Sm (bcc) by measurement -> melting point 1074 °C
Ca2Fe2O5 by measurement -> melting point 1436 °C
Rb8Cd4(Se2)2(PSe4)4 (tetragonal, incongruent) by measurement -> melting point 456 °C
CoCl2 by measurement -> melting point 735 °C
MgCr2O4 (picrochromite) by measurement -> melting point 2390 °C
Na (Im-3m, bcc) by measurement -> melting point 97.8 °C
Zn3Sb2 by measurement -> melting point 566 °C
Ba3N2 by measurement -> melting point 1000 °C
MnI2 (P-3m1) by measurement -> melting point 638 °C
BaTiO3 by measurement -> melting point 1610 °C
ZrO2 (freezing point) by measurement -> melting point 2706 °C
Mg2SiO4 by measurement -> melting point 1885 °C
CoBr2 (hexagonal close-packed, in N2) by measurement -> melting point 678 °C
EuTe (cubic) by measurement -> melting point 1526 °C
RbBr by measurement -> melting point 694 °C
Cd0.616Cu0.384 (δ) by measurement -> melting point 555 °C